Sr3N2 (298 K) was studied experimentally, and its formation enthalpy equals -91.4 kcal/mol.
BaO2 (I4/mmm, 298 K) was studied experimentally, and its formation enthalpy equals -151.89 kcal/mol.
Bi2Te3 (rhombohedral, 298 K) was studied experimentally, and its formation enthalpy equals -18.7 kcal/mol.
As measured, MnCO3 (298 K) is found to have a formation enthalpy of -211 kcal/mol.
As measured, U3Si (298 K) is found to have a formation enthalpy of -22 kcal/mol.
MnS2 (pyrite, 298 K) was studied experimentally, and its formation enthalpy equals -53.5 kcal/mol.
As measured, Sr(OH)2 (298 K) is found to have a formation enthalpy of -228.7 kcal/mol.
KCl (NaCl type, 298 K) was studied experimentally, and its formation enthalpy equals -104.2 kcal/mol.
TiCl3 (R-3, BiI3 type, 298 K) was studied experimentally, and its formation enthalpy equals -172.5 kcal/mol.
MoO2 was studied experimentally, and its formation enthalpy equals -131 kcal/mol.
Ca(H2PO4)2 (precipitate, 298 K) was studied experimentally, and its formation enthalpy equals -744.4 kcal/mol.
As measured, Nd2O3 (298 K) is found to have a formation enthalpy of -442 kcal/mol.
As measured, Ba(OH)2 (298 K) is found to have a formation enthalpy of -225.5 kcal/mol.
PbF2 (298 K) was studied experimentally, and its formation enthalpy equals -158.5 kcal/mol.
NiAl2O4 (298 K) was studied experimentally, and its formation enthalpy equals -459.25 kcal/mol.
Al2O3 (α, 298.16 K) was studied experimentally, and its formation enthalpy equals -400.4 kcal/mol.
As measured, H2PtCl6(H2O)6 (298 K) is found to have a formation enthalpy of -572.9 kcal/mol.
P4S3 (298 K) was studied experimentally, and its formation enthalpy equals -53.5 kcal/mol.
As measured, Na2B8O13 (298 K) is found to have a formation enthalpy of -1413.2 kcal/mol.
NaF (298 K) was studied experimentally, and its formation enthalpy equals -136.6 kcal/mol.
As measured, SnS2 (298 K) is found to have a formation enthalpy of -40 kcal/mol.
Al2O3(H2O)3 (α-Al2O3·3H2O, 298 K) was studied experimentally, and its formation enthalpy equals -612.8 kcal/mol.
CaTiSiO5 (298 K) was studied experimentally, and its formation enthalpy equals -613.95 kcal/mol.
As measured, YbAs (Fm-3m, NaCl structure) is found to have a formation enthalpy of -61.8 kcal/mol.